Experimental results

compound & method & unit cell \\
\hline
UIrAl (P-62m, Fe2P type, along a) & experiment & a = 6.968 Å \\
Mn50Ni40In10 (Pm-3m, polycrystal, B2 austenite) & experiment & a = 2.998 Å \\
NpOCl2 (powder, PaOCl2 type, orthorhombic) & experiment & a = 15.209 Å, b = 17.67 Å, c = 3.948 Å \\
PH4I (tetragonal) & experiment & a = 6.353 Å, c = 4.629 Å \\
BaFe1.8Co0.2As2 (I4/mmm, ThCr2Si2 type) & experiment & a = 3.964 Å, c = 12.98 Å \\
As4S (duranusite, orthorhombic) & experiment & a = 3.576 Å, b = 6.759 Å, c = 10.074 Å \\
ZnO (P63mc, wurtzite, bulk standard) & experiment & c = 5.206 Å \\
InOI (FeOCl type) & experiment & a = 4.05 Å, b = 9.49 Å, c = 3.71 Å \\